{"formula": "Al (film, at 750 nm, freshly evaporated mirror coating)", "source": "measured", "reflectance [%]": 88}
{"formula": "Ta (at 650 nm, polished surface, 293 K)", "source": "measured", "reflectance [%]": 50}